{"formula": "W6Co7 (R-3m, D8_5)", "source": "measured", "unit cell": "a = 4.74 Å, c = 25.54 Å"}
{"formula": "Pb5(AsO4)3Cl (P63/m, mimetite)", "source": "measured", "unit cell": "a = 10.24 Å, c = 7.44 Å"}
{"formula": "Li21Si3N11 (tetragonal)", "source": "measured", "unit cell": "a = 9.47 Å, c = 9.53 Å"}
{"formula": "CdAl2Te4 (298 K)", "source": "measured", "unit cell": "a = 6.01 Å, c = 12.21 Å"}
{"formula": "NH4Cl (Pm-3m, CsCl type)", "source": "measured", "unit cell": "a = 3.87 Å"}
{"formula": "InLaS3 (orthorhombic)", "source": "measured", "unit cell": "a = 11.8 Å"}
{"formula": "Ta2Si (tetragonal)", "source": "measured", "unit cell": "a = 6.16 Å"}
{"formula": "Sr2CrReO6 (I4/m, rock-salt-ordered double perovskite)", "source": "measured", "unit cell": "a = 5.52 Å, c = 7.8 Å"}
{"formula": "CeB4", "source": "measured", "unit cell": "a = 7.2 Å, c = 4.09 Å"}
{"formula": "Mg2Tb (P63/mmc, MgZn2 type)", "source": "measured", "unit cell": "a = 6.05 Å, c = 9.81 Å"}
{"formula": "ZnO (film, hexagonal, 298 K)", "source": "measured", "unit cell": "a = 3.25 Å, c = 5.21 Å"}
{"formula": "FePTa4 (P4/mcc, Nb4CoSi type)", "source": "measured", "unit cell": "a = 6.1 Å, c = 5.01 Å"}
{"formula": "MgZn2 (hexagonal, rod-shaped precipitate in Mg-Zn alloy)", "source": "measured", "unit cell": "c = 8.5 Å"}
{"formula": "GaP", "source": "measured", "unit cell": "a = 5.46 Å"}
{"formula": "LaAgSb2 (powder)", "source": "measured", "unit cell": "a = 4.39 Å, c = 10.85 Å"}
{"formula": "FeS2 (Pa-3, polycrystal, pyrite, natural mineral in ore)", "source": "measured", "unit cell": "a = 5.4 Å"}